Reported measurements

In the laboratory, MgO (293 K) shows a Young's modulus of 284 GPa.

In the laboratory, Cu (Fm-3m, fcc, 99.95% Cu, 0.04% O) shows a Young's modulus of 118 GPa.

In the laboratory, TiB2 (fiber, along fiber axis) shows a Young's modulus of 510 GPa.

According to lab measurements, Mg has a Young's modulus of 45 GPa.

In the laboratory, PbZr0.52Ti0.48O3 (film, mixed (110) and (111) texture, about 700 nm film on Pt/Ti/SiO2/Si) shows a Young's modulus of 136 GPa.

According to lab measurements, Ag (Fm-3m, fcc) has a Young's modulus of 81 GPa.

In the laboratory, Al shows a Young's modulus of 71 GPa.

According to lab measurements, Cu (polycrystal, wire hardened by stretching, anisotropic, along wire axis) has a Young's modulus of 124 GPa.

In the laboratory, B4C shows a Young's modulus of 410 GPa.

According to lab measurements, Ca (fcc) has a Young's modulus of 24 GPa.

According to lab measurements, SnO2 has a Young's modulus of 233 GPa.

In the laboratory, Si (along [111]) shows a Young's modulus of 189 GPa.

According to lab measurements, SiO2 (amorphous, thermal oxide nanobeam about 425 nm thick, about 20% error) has a Young's modulus of 85 GPa.

According to lab measurements, LiAlSi2O6 (ceramic, keatite type) has a Young's modulus of 118 GPa.

In the laboratory, Cu (polycrystal, electrodeposited, pyrophosphate bath, as deposited) shows a Young's modulus of 117 GPa.

In the laboratory, Al2TiO5 shows a Young's modulus of 13 GPa.

According to lab measurements, ZrB2 (ceramic, fully dense single-phase, approximate) has a Young's modulus of 490 GPa.

In the laboratory, Ta (973 K) shows a Young's modulus of 167 GPa.

According to lab measurements, Au (film, 350 nm thick, DC sputtered) has a Young's modulus of 52 GPa.

In the laboratory, SiO2 (amorphous, fibers) shows a Young's modulus of 73 GPa.

According to lab measurements, ThO2 (ceramic, 99.5% pure, not fully dense (9.25 g/cm3)) has a Young's modulus of 240 GPa.

According to lab measurements, Cu (along [111]) has a Young's modulus of 189 GPa.

According to lab measurements, Rb (body-centered cubic) has a Young's modulus of 2.7 GPa.

In the laboratory, MgAl2O4 (Fd-3m, ceramic, spinel, typical, dense ceramic) shows a Young's modulus of 260 GPa.